Band gap
- Ag₆Ge₁₀P₁₂: 0.76 eV
- Ag₂BaSnS₄: 1.88 eV
- Ag₃SI (β): 1.11 eV
- Ag₂SnSe₃: 0.81 eV